Values from experiment

According to lab measurements, CaTiO3 (P21/m, perovskite, monoclinic cell) has a density of 4.1 g/cm³.

According to lab measurements, HgS (red, sublimed) has a density of 8.203 g/cm³.

According to lab measurements, Al2O3 (ceramic, sintered substrate with a few % sintering aid) has a density of 3.9 g/cm³.

According to lab measurements, CsMnO4 (orthorhombic) has a density of 3.597 g/cm³.

In the laboratory, KCN (cubic, 298 K) shows a density of 1.52 g/cm³.

According to lab measurements, MgF2 has a density of 3.18 g/cm³.

According to lab measurements, Mn (cubic, 293 K) has a density of 7.47 g/cm³.

According to lab measurements, ZnPo (F-43m, sphalerite) has a density of 7.2 g/cm³.

In the laboratory, Cd4SiS6 (monoclinic) shows a density of 4.446 g/cm³.

In the laboratory, BaPt5 (P6/mmm, CaCu5 type, X-ray density) shows a density of 16.21 g/cm³.

According to lab measurements, CaMnFe(PO4)2(OH)(H2O)4 (Pbca, manganosegelerite, calculated from X-ray cell) has a density of 2.74 g/cm³.

According to lab measurements, Na2HAsO4(H2O)12 (monoclinic, 277 K) has a density of 1.736 g/cm³.

In the laboratory, CrF4 (amorphous) shows a density of 2.89 g/cm³.

In the laboratory, HfMoTaTiZr (bcc) shows a density of 10.2 g/cm³.

According to lab measurements, Gd2SiO5 (Ce-doped) has a density of 6.7 g/cm³.

According to lab measurements, PaCl5 (monoclinic) has a density of 3.74 g/cm³.

In the laboratory, Na (298 K) shows a density of 0.954 g/cm³.

In the laboratory, Zn3(AsO4)2Zn(OH)2 (288 K) shows a density of 4.475 g/cm³.

According to lab measurements, MgWO4 has a density of 6.89 g/cm³.

According to lab measurements, (Mg0.91Fe0.085)2SiO4 (olivine, 298 K) has a density of 3.324 g/cm³.

In the laboratory, SiO2 (amorphous, vitreous silica, unirradiated) shows a density of 2.205 g/cm³.

In the laboratory, Dy7Cl15 (P21/m) shows a density of 4.858 g/cm³.

According to lab measurements, CaAl2Si4O12(H2O)2 (wairakite) has a density of 2.27 g/cm³.

In the laboratory, Na2Al12O19 (hexagonal) shows a density of 3.33 g/cm³.

In the laboratory, Cu2CdSnTe4 (monoclinic) shows a density of 6.14 g/cm³.

According to lab measurements, Nd (P63/mmc, hcp, calculated from cell dimensions) has a density of 7.004 g/cm³.

In the laboratory, CsClO3 (hexagonal, 298 K) shows a density of 3.57 g/cm³.

In the laboratory, Li7Sn2 (Cmmm, Ge2Li7 type) shows a density of 2.99 g/cm³.

In the laboratory, (NH4)2Ca(HPO4)2(H2O) (mundrabillaite) shows a density of 2.05 g/cm³.

In the laboratory, Ag3SbS3 shows a density of 5.85 g/cm³.

According to lab measurements, Ti3S4 (powder, monoclinic superstructure of NiAs type) has a density of 3.798 g/cm³.

According to lab measurements, Al2O3 (ceramic, 99% pure) has a density of 3.9 g/cm³.